Laboratory data

CsCl (square of refractive index, labelled sodium D line) | measured | electronic permittivity 2.6
GaP (F-43m, zincblende) | measured | electronic permittivity 9